Values from experiment

When Cr (bulk, 300 K) is measured, the resistivity is 13.5 μΩ cm.
Researchers measured NbBe12 (tetragonal) and found that its resistivity is 55 μΩ cm.